| composition | formation enthalpy [kcal/mol], experimental |
|---|---|
| UO3 (α) | -291.4 |
| NiTiO3 (298 K) | -287.35 |
| NaHg4 | -22.2 |
| NH4IO3 (298 K) | -92.2 |
| Mg(OH)2 (298 K) | -223 |
| MnTe (NiAs type, 298 K) | -26.6 |
| Li2CO3 (298.15 K) | -290.64 |
| Ag4P2O7 (298 K) | -453 |
| AlH3 (hexagonal, 298.15 K) | -2.73 |
| Hg2Cl2 (298.15 K) | -63.32 |
| PbO (red, 298 K) | -49.61 |
| NaCN(H2O)0.5 (298 K) | -56.19 |
| Tm2O3 (body-centred cubic, 298.15 K) | -451.4 |
| NiCl2(H2O)6 (298.15 K) | -502.67 |
| ZrF4(H2O)3 | -674.6 |
| NaBO3(H2O)4 (298 K) | -504.8 |